Measured properties

## KO3 (per O3- ion, for O)
Lab-measured results
effective paramagnetic moment: 1.63 μB

## TiBr3 (effective moment at the stated temperature, for Ti, 300 K)
Lab-measured results
effective paramagnetic moment: 1.38 μB

## BaMnF6 (BaGeF6 type, for Mn)
Lab-measured results
effective paramagnetic moment: 3.9 μB

## GdFe2Al10 (Curie behaviour above 50 K, for Gd)
Lab-measured results
effective paramagnetic moment: 7.9 μB

## NdCo2Ge2 (I4/mmm, for Nd)
Lab-measured results
effective paramagnetic moment: 3.34 μB

## TmFe2Al10 (Curie behaviour above 50 K, for Tm)
Lab-measured results
effective paramagnetic moment: 7.9 μB

## CeRu2Si2 (from data above 20 K, for Ce)
Lab-measured results
effective paramagnetic moment: 2.27 μB

## Cr5S6 (fitted over 700-820 K and above 930 K, for Cr)
Lab-measured results
effective paramagnetic moment: 4.83 μB